Laboratory data

Fe0.942Si0.058 (polycrystal, saturation induction, sintered, 3% Si taken as wt%) | measured | saturation magnetisation 2 T
Sm0.4Y0.6Fe10.7Ti1.3 (tetragonal 1:12, 298 K) | measured | saturation magnetisation 1.26 T
Ni (fcc, bulk saturation flux density, 293 K) | measured | saturation magnetisation 0.62 T
Mn2.5Ga (I4/mmm, film, D0_22, on Cr (001), 300 K) | measured | saturation magnetisation 0.314 T
Mn70Ga30 (I4/mmm, film, D0_22, epitaxial film) | measured | saturation magnetisation 0.314 T
Fe (99.8% purity, saturation flux density, 300 K) | measured | saturation magnetisation 2.15 T
Fe2O3 (film, γ (maghemite), 10 nm epitaxial film on MgO(001), in-plane field, approximate, below bulk value, 300 K) | measured | saturation magnetisation 0.339 T
MnAl (P4/mmm, film, L1_0) | measured | saturation magnetisation 0.666 T
Fe3O4 (film, spin-coated nitrate-derived film, highest value reached) | measured | saturation magnetisation 0.444 T
Fe (saturation induction Bs, carbonyl iron) | measured | saturation magnetisation 2.2 T
MnBi (low temperature phase) | measured | saturation magnetisation 0.72 T
Y3Fe5O12 (garnet, commercial microwave ferrite G-113) | measured | saturation magnetisation 0.178 T
Fe72Co8B15Si5 (amorphous) | measured | saturation magnetisation 1.6 T
Y3Fe5O12 (film, garnet, 9 nm thick PLD film on Gd3Ga5O12) | measured | saturation magnetisation 0.131 T
Fe2O3 (maghemite) | measured | saturation magnetisation 0.48 T
Y3Fe5O12 (film, garnet, epitaxial film on (111) GGG) | measured | saturation magnetisation 0.175 T